Measured properties

## Nb0.50Zr0.40Hf0.10 (bcc β solid solution, cold-worked wire, nominal composition)
Measured results
superconducting temperature: 10 K

## RhW (P63/mmc, A3, approximate value)
Measured results
superconducting temperature: 3.4 K

## Nd1.85Ce0.15CuO4 (ceramic, T', oxygen content 4-y)
Measured results
superconducting temperature: 20 K

## Nb3Ge (cubic, synthesised at 9 GPa, 1400/2000 C)
Measured results
superconducting temperature: 22 K

## Bi2Sr2CaCu2O8 (O2-annealed, unspecified oxygen excess)
Measured results
superconducting temperature: 75 K

## Tb0.8Th0.2FeAsO (P4/nmm, ZrCuSiAs type)
Measured results
superconducting temperature: 52 K

## Rh (fcc)
Measured results
superconducting temperature: 0.00032 K

## UBe13 (face-centred cubic)
Measured results
superconducting temperature: 0.9 K